{"formula": "Mg(NH3)6(ClO4)2 (P21/c)", "source": "experimental", "density [g/cm³]": 1.41}
{"formula": "SrO", "source": "experimental", "density [g/cm³]": 4.9}
{"formula": "Ag2GeS3 (orthorhombic, experimental)", "source": "experimental", "density [g/cm³]": 4.82}
{"formula": "Cs2TeCl6 (Fm-3m, K2PtCl6 type, 298 K)", "source": "experimental", "density [g/cm³]": 3.49}